Values from experiment

In the laboratory, Sc7Cl12 (longer of two distances in Sc6Cl12 cluster, for Sc-Sc) shows a bond length of 3.2 Å.

In the laboratory, CuI (tetrahedrally coordinated structure, for Cu-I) shows a bond length of 2.6 Å.

In the laboratory, NdFeO3 (Fe-O(1) bond, for Fe-O) shows a bond length of 2 Å.

In the laboratory, Al2SiO5 (P-1, kyanite, mean, tetrahedral Si2 site, for Si-O) shows a bond length of 1.6 Å.

According to lab measurements, TiO2 (Pbca, brookite, for Ti-O) has a bond length of 1.9 Å.

According to lab measurements, Cs2NaPrCl6 (for Pr-Cl) has a bond length of 2.7 Å.

In the laboratory, Al2O3 (three longer bonds of six, for Al-O) shows a bond length of 2 Å.

According to lab measurements, NiCl2 (CdCl2 type, for Ni-Cl) has a bond length of 2.4 Å.

In the laboratory, Ba (Im-3m, bcc, for Ba-Ba) shows a bond length of 4.4 Å.

According to lab measurements, Zr(HPO4)2(H2O) (α, average over phosphate O-H, for O-H) has a bond length of 0.99 Å.

In the laboratory, FeSbS (P21/c, arsenopyrite type, middle of three Fe-Sb bonds, for Fe-Sb) shows a bond length of 2.6 Å.

In the laboratory, Mg2SiO4 (Pnma, forsterite, Si-O(3) bond, for Si-O, 803 K) shows a bond length of 1.6 Å.